Values from experiment

Task: give the experimental result for BeO (ceramic, 99% beryllia).
Answer: thermal conductivity 165 W/(m K)

Task: give the experimental result for MoSe2 (film, exfoliated, 140 nm thick, in the basal plane, 300 K).
Answer: thermal conductivity 20.3 W/(m K)

Task: give the experimental result for NaBr (polycrystal, pressed at 8000 atm, 83 K).
Answer: thermal conductivity 5 W/(m K)

Task: give the experimental result for Zr0.5Hf0.5NiSn (F-43m, half-Heusler, 298 K).
Answer: thermal conductivity 4.4 W/(m K)